formula, source, melting point [K]
Ra, experimental, 969